Reported measurements

compound & method & breakdown field [MV/cm] \\
\hline
SiO2 (amorphous, fused silica, typical approximate electric strength of bulk insulator) & experiment & 0.14 \\
BeO (ceramic, 99.5% pure sintered substrate, at 60 Hz) & experiment & 0.087 \\
SrTiO3 (film, film with permittivity 120) & experiment & 1 \\
Al2O3 (ceramic, 99.5% alumina, 1.28 mm thick) & experiment & 0.18 \\